Reported measurements

compound, source, density [g/cm³]
"CaB3O4(OH)3(H2O) (P21/c, colemanite, calculated from X-ray cell)", lab-measured, 2.4
"HMnO2 (Pnma, groutite, calculated from lattice constants)", lab-measured, 4.2
"ZnO (hexagonal, class 6mm)", lab-measured, 5.7
ReSi2 (295 K), lab-measured, 11
"CsCl (Pm-3m, CsCl type, X-ray density, 293 K)", lab-measured, 4
KCNS, lab-measured, 1.9
HoBa2Cu3O7 (Pmmm), lab-measured, 7.1
"Ba3(VO4)2 (R-3m, Sr3(PO4)2 type, X-ray density)", lab-measured, 5.2
"Ni3Sn2S2 (rhombohedral, calculated from X-ray cell)", lab-measured, 7
CaAl2Si4O12(H2O)6 (levynite), lab-measured, 2.1
CaSiO3, lab-measured, 2.9
"Al2O3 (Fd-3m, γ)", lab-measured, 3.5